Values from experiment

formula, source, elastic constant C44 [GPa]
"CsBr (adiabatic, 298 K)", experimental, 7.6
K (195 K), experimental, 2.17
Al (298 K), experimental, 28.53
SiO2 (quartz), experimental, 58.65
"CO (β, 68 K)", experimental, 0.36
"ZrSiO4 (I41/amd, zircon, set iii of three)", experimental, 113.6
Ni (magnetically saturated), experimental, 124
AlSb (300 K), experimental, 41.5